[measured] InAs0.79Sb0.21 (polycrystal, n-type, 473 K): electron mobility = 1.2 m²/(V s)
[measured] HgTe (F-43m, polycrystal, 1.9e+17 carriers per cm³, zincblende, Hall, 150 K): electron mobility = 3.1 m²/(V s)
[measured] Ge (diamond, Hall, 300 K): electron mobility = 0.38 m²/(V s)
[measured] InAs (film, 2e+14 carriers per cm³, undoped epitaxial layer on n++-InAs, grown In-rich, acceptor-type defects, 77 K): electron mobility = 3.3 m²/(V s)
[measured] Hg0.79Cd0.21Te (film, 3e+15 carriers per cm³, n-type, MBE-grown, Hall, 77 K): electron mobility = 2.2 m²/(V s)
[measured] Cu (Hall): electron mobility = 0.0032 m²/(V s)
[measured] HgSe (5.5e+18 carriers per cm³, Hall, 100 K): electron mobility = 1.4 m²/(V s)
[measured] InSb (bulk, approximate, 298 K): electron mobility = 8 m²/(V s)